formula	transverse speed of sound (measured) [m/s]
Ti (hexagonal, polarised along c, in the basal plane)	3220
(SnS)1.2(TiS2)2 (polycrystal, textured, faster mode, governed by intralayer bonding, in the basal plane)	2352